## Cu0.775Zn0.225 (α, partial (intrinsic) coefficient from interdiffusion with markers, for Cu, 1128 K)
Lab-measured results
diffusion coefficient: 3.5e-09 cm²/s

## La2Ni0.5Co0.5O4 (K2NiF4 type, tracer D*, oxygen-excess (4+delta), for O, 973 K)
Lab-measured results
diffusion coefficient: 8e-08 cm²/s

## Ag (chemical diffusion, 15.49 at.% Zn alloy, for Zn, 1023 K)
Lab-measured results
diffusion coefficient: 7e-09 cm²/s

## Th (polycrystal, β, for Hf, 1963 K)
Lab-measured results
diffusion coefficient: 2.09e-07 cm²/s

## Sn (I41/amd, white tin, for Cu, along c, 298 K)
Lab-measured results
diffusion coefficient: 2e-06 cm²/s

## NaAlSiO4 (nepheline, for Na, 973 K)
Lab-measured results
diffusion coefficient: 2.7e-10 cm²/s

## SrTiO3 (chemical diffusion coefficient of oxygen vacancies, Fe-doped, acceptors 5.6e18 cm-3, for O, 1123 K)
Lab-measured results
diffusion coefficient: 0.0002 cm²/s

## Pu (chemical diffusion, 0.56 at.% Mg, for Mg, 807 K)
Lab-measured results
diffusion coefficient: 4.63e-10 cm²/s

## C (graphite, for C, along c, 2473 K)
Lab-measured results
diffusion coefficient: 2.5e-14 cm²/s

## Au (volume self-diffusion at 0.9 of melting point, for Au, 1204 K)
Lab-measured results
diffusion coefficient: 2.5e-09 cm²/s

## Si (for Tl, 1429 K)
Lab-measured results
diffusion coefficient: 2e-13 cm²/s

## Si (amorphous, for B, 603 K)
Lab-measured results
diffusion coefficient: 2e-16 cm²/s

## H2O (ice, approximate value, for NaCl, 258 K)
Lab-measured results
diffusion coefficient: 4e-09 cm²/s

## U0.05Zr0.95 (polycrystal, for Zr, 1273 K)
Lab-measured results
diffusion coefficient: 3.2e-09 cm²/s

## (NH4)3PMo12O40 (4.35 um particles, ion exchange from 0.1 M solution, for Tl, 297.75 K)
Lab-measured results
diffusion coefficient: 2.5e-10 cm²/s

## Au0.1743Cu0.8257 (polycrystal, for Cu, 1133 K)
Lab-measured results
diffusion coefficient: 5.88e-10 cm²/s

## La0.6Sr0.4FeO3 (tracer, oxygen-deficient (3-delta), pO2 6.5 kPa, for O, 1273 K)
Lab-measured results
diffusion coefficient: 6e-07 cm²/s

## Na0.9875K0.0125 (polycrystal, for Na, 323 K)
Lab-measured results
diffusion coefficient: 3.4e-08 cm²/s

## Pd (film, from Mo substrate into electrodeposited Pd, for Mo, 1343 K)
Lab-measured results
diffusion coefficient: 2e-11 cm²/s

## Na (for Na, 370 K)
Lab-measured results
diffusion coefficient: 1.7e-07 cm²/s

## Fe (fcc, for Cr, 1183 K)
Lab-measured results
diffusion coefficient: 1.4e-12 cm²/s

## Si (for B, 1248 K)
Lab-measured results
diffusion coefficient: 1.5e-14 cm²/s

## V0.175Zr0.195Ti0.63 (main ternary interdiffusion coefficient, Ti solvent-fixed frame, for Zr, 1073 K)
Lab-measured results
diffusion coefficient: 1.8e-10 cm²/s

## CoFe2O4 (self-diffusion, for Fe, 1453 K)
Lab-measured results
diffusion coefficient: 2.1e-11 cm²/s

## ZrSiO4 (zircon, natural radiation-damaged crystals, from local fit to measured points, for He, 512 K)
Lab-measured results
diffusion coefficient: 1.87e-16 cm²/s

## Si (for Sb, 1373 K)
Lab-measured results
diffusion coefficient: 3.2e-14 cm²/s

## Fe (austenite, 5 at% C, for C, 1273 K)
Lab-measured results
diffusion coefficient: 7.17e-07 cm²/s

## PbSe (approximate, for Ni, 973 K)
Lab-measured results
diffusion coefficient: 1e-10 cm²/s

## Fe (α, zero Zn concentration, annealed in alternating magnetic field 2000 A/m, for Zn, 1038 K)
Lab-measured results
diffusion coefficient: 5.2e-12 cm²/s

## Pd0.36Au0.42Ag0.22 (partial (direct) coefficient in ternary alloy, Pd as dependent component, for Ag, 1393 K)
Lab-measured results
diffusion coefficient: 1.01e-09 cm²/s

## Fe (Fm-3m, γ (fcc), self-diffusion, for Fe, 1373 K)
Lab-measured results
diffusion coefficient: 9e-12 cm²/s

## Mn0.197Ni0.803 (chemical interdiffusion, for Mn, 1173 K)
Lab-measured results
diffusion coefficient: 2.79e-11 cm²/s